BaS (for Ba-S) | measured | bond length 3.2 Å
GaP (sphalerite, for Ga-P) | measured | bond length 2.36 Å
CoTiO3 (shorter of two Co-O distances, for Co-O) | measured | bond length 2.08 Å
LiGeBO4 (I-4, for B-O) | measured | bond length 1.47 Å